- Co0.8Cr0.2 (film, hcp, typical of sputtered films): saturation magnetisation (measured) 0.503 T
- Co (saturation flux density, 99.8% pure): saturation magnetisation (measured) 1.79 T
- NiFe1.87Al0.13O4 (polycrystal, 298 K): saturation magnetisation (measured) 0.233 T
- Ni (288 K): saturation magnetisation (measured) 0.608 T
- Fe0.764Al0.236 (87Fe-13Al by weight): saturation magnetisation (measured) 1.2 T
- MnPt3 (Pm-3m, Cu3Au (L1_2) type, 80 K): saturation magnetisation (measured) 0.804 T
- Fe60Ni20B20 (amorphous, film, sputtered, spontaneous value extrapolated from high field): saturation magnetisation (measured) 1.46 T
- SrFe12O19 (P63/mmc, M-type (magnetoplumbite)): saturation magnetisation (measured) 0.477 T
- Y3Sc0.37Fe3.61Ga1.02O12 (film, epitaxial layer on GGG): saturation magnetisation (measured) 0.05 T
- Fe0.65Co0.35: saturation magnetisation (measured) 2.35 T
- Fe: saturation magnetisation (measured) 2.11 T
- Fe (bcc, 4.2 K): saturation magnetisation (measured) 2.199 T
- Ba3Co2Fe24O41 (hexagonal ferrite): saturation magnetisation (measured) 0.34 T
- Fe (Im-3m, bcc): saturation magnetisation (measured) 2.198 T
- Fe (film, bcc, typical of evaporated or sputtered films): saturation magnetisation (measured) 2.011 T
- Fe73.6Al9.9Si16.5 (film): saturation magnetisation (measured) 1.1 T
- CoMnO3 (ilmenite, 298 K): saturation magnetisation (measured) 0.161 T
- BaFe12O19 (magnetoplumbite, 0 K): saturation magnetisation (measured) 0.663 T
- Tb3Fe5O12 (Ia-3d, garnet, 300 K): saturation magnetisation (measured) 0.0331 T
- Ni0.4Mg0.6Fe2O4 (Fd-3m, ceramic, spinel, quenched from 1570 K, extrapolated to 0 K, 0 K): saturation magnetisation (measured) 0.3418 T
- PtMnSb (F-43m, film, C1b, typical value, annealed or heated-substrate films): saturation magnetisation (measured) 0.691 T
- BaAl1.2Fe10.8O19 (ceramic, M-type hexaferrite, fields up to 20 kOe, about 96% dense, sintered with 3 wt% Bi2O3): saturation magnetisation (measured) 0.26265 T
- BaMnZnFe16O27 (W-type hexaferrite, 300 K): saturation magnetisation (measured) 0.465 T
- Y2.5Gd0.5Fe4GaO12 (film, garnet, LPE film on GGG, nominal composition, 278 K): saturation magnetisation (measured) 0.0176 T